Reported measurements

compound & method & piezoelectric coefficient e15 [C/m²] \\
\hline
ZnO (hexagonal 6 mm, 298 K) & experiment & -0.37 \\
ZnO (hexagonal, class 6mm) & experiment & -0.48 \\
Pb(Zr0.52Ti0.48)O3 (ceramic, poled, 298 K) & experiment & 10.2 \\
Pb0.94Sr0.06Ti0.47Zr0.53O3 (ceramic) & experiment & 12.7 \\
CdSe (P63mc, wurtzite) & experiment & -0.14 \\
Pb(Mg0.2233Nb0.4467Ti0.33)O3 ([001]-poled, multidomain, macroscopic 4mm, 298 K) & experiment & 10.1 \\
(Pb(Zn0.3333Nb0.6667)O3)0.92(PbTiO3)0.08 (poled along pseudocubic [001]) & experiment & 10.1 \\
PbMg0.2233Nb0.4467Ti0.33O3 (poled, small signal, laboratory grade) & experiment & 10.08 \\
LiNbO3 & experiment & 3.7 \\
Pb(Zr0.52Ti0.48)O3 (ceramic, poled, derived from measured d and compliances, 298 K) & experiment & 10.2 \\
LiTaO3 & experiment & 2.7 \\
Na0.5K0.5NbO3 (ceramic, poled, 298 K) & experiment & 11.3 \\
Pb0.988(Ti0.48Zr0.52)0.976Nb0.024O3 (ceramic, poled ceramic) & experiment & 12.3 \\
ZnO (film, c-axis-oriented sputtered film on Al2O3, effective constants) & experiment & -0.45 \\
Ba0.917Ca0.083TiO3 (ceramic, poled; 95 wt% BaTiO3, 5 wt% CaTiO3, 298 K) & experiment & 10.9 \\
LiNbO3 & experiment & 3.8 \\
PbTiO3 & experiment & 3.9 \\